For Ga0.75In0.25Sb, E_g = 0.5 eV.

InS is known to have a bandgap of about 1.9 eV.